Measured properties

In the laboratory, AgInSe2 (I-42d, at 10600 nm, chalcopyrite) shows a refractive index of 2.62.
In the laboratory, Pb3(AsO4)2 (P21/c, at 589 nm) shows a refractive index of 2.14.
In the laboratory, KH2PO4 (at 313.154 nm, in the basal plane, 298 K) shows a refractive index of 1.541.
In the laboratory, CaF2 (Fm-3m, at 589 nm, fluorite, natural gem) shows a refractive index of 1.43.